Experimental results

When CaCO3 is measured, the thermal conductivity is 2.3 W/(m K).
Researchers measured Gd3Ga5O12 (121 K) and found that its thermal conductivity is 22 W/(m K).
When W (Im-3m, bcc, 1600 K) is measured, the thermal conductivity is 109 W/(m K).
Researchers measured Cr0.665Ti0.335 (Fd-3m, C15 Laves, Cr-rich edge of Laves phase in diffusion couple, heat capacity estimated) and found that its thermal conductivity is 42 W/(m K).